LiNbO3 (R3c, 163° Y-cut, shear mode, along 163° rotated Y) | measured | transverse speed of sound 4480 m/s
CaMgSi2O6 (diopside, isotropic Voigt-Reuss-Hill average from single-crystal elastic constants) | measured | transverse speed of sound 4380 m/s
MgAl2O4 (along [100]) | measured | transverse speed of sound 6500 m/s
Fe (polycrystal, bcc) | measured | transverse speed of sound 3226 m/s
Zn4Si2O7(OH)2(H2O) (hemimorphite, single observed shear mode, near b-c plane; along = direction cosines, along [0.017,0.259,0.966], 298 K) | measured | transverse speed of sound 2540 m/s
UO2 (Fm-3m, ceramic, fluorite, corrected to full density, 300 K) | measured | transverse speed of sound 2750 m/s
ZnO (along c) | measured | transverse speed of sound 2950 m/s
ZnO (P63mc, wurtzite, thickness shear, piezoelectrically stiffened, along a) | measured | transverse speed of sound 2945 m/s
KBr (polarised in the XY plane, along [1-10], along [110]) | measured | transverse speed of sound 2300 m/s
Ti3AlC2 (312 MAX phase) | measured | transverse speed of sound 5440 m/s
Fe (Im-3m, polycrystal, bcc) | measured | transverse speed of sound 3226 m/s
Ca3TaGa3Si2O14 (langasite type, slow shear, along a) | measured | transverse speed of sound 2776 m/s
Cr (polycrystal, bcc) | measured | transverse speed of sound 3999 m/s
In (polarised [1-10], from elastic constants and density, along [110]) | measured | transverse speed of sound 603 m/s
Zn4Si2O7(OH)2(H2O) (hemimorphite, single observed shear mode, near b-c plane; along = direction cosines, along [0.015,-0.713,0.701], 298 K) | measured | transverse speed of sound 3412 m/s
TeO2 (paratellurite, polarised in (001) plane, from elastic constants and density, along [001]) | measured | transverse speed of sound 2100 m/s